According to lab measurements, SrLaMnO4 (K2NiF4 type, for Mn) has an ordered moment of 3.3 μB.

According to lab measurements, BaCoO3 (hexagonal perovskite, amplitude-modulated structure, larger moment, parallel to c, for Co, along c) has an ordered moment of 0.53 μB.

According to lab measurements, Y2CoRuO6 (for Co) has an ordered moment of 1.71 μB.

In the laboratory, Mn0.304Pd0.696 (long-period antiphase-domain superstructure, assuming zero Pd moment, for Mn, 77 K) shows an ordered moment of 4.1 μB.

In the laboratory, SrTbO3 (Pnma, perovskite, G-type order, for Tb) shows an ordered moment of 6.6 μB.

In the laboratory, Eu (for Eu, 4.2 K) shows an ordered moment of 5.9 μB.

According to lab measurements, CoO (rock-salt, for Co) has an ordered moment of 3.6 μB.

According to lab measurements, DyPd2Si2 (for Dy) has an ordered moment of 9.6 μB.

In the laboratory, DyBa2Cu3O7 (for Dy, along c) shows an ordered moment of 7.2 μB.

According to lab measurements, PbCrO3 (Pm-3m, for Cr, 4.2 K) has an ordered moment of 1.9 μB.

In the laboratory, Fe0.25Ni0.75 (atomically ordered, for Ni, 300 K) shows an ordered moment of 0.68 μB.

According to lab measurements, NiF2 (rutile, for Ni) has an ordered moment of 2 μB.

In the laboratory, TmCu2Si2 (for Tm) shows an ordered moment of 3.2 μB.

According to lab measurements, SrCoO3 (Pm-3m, polycrystal, cubic perovskite, electrochemical synthesis, for Co) has an ordered moment of 2.1 μB.

In the laboratory, Fe2F5(H2O)2 (powder, Fe3+, for Fe, 30 K) shows an ordered moment of 2.8 μB.

According to lab measurements, Y2Co14B (site 16k1, for Co) has an ordered moment of 1.17 μB.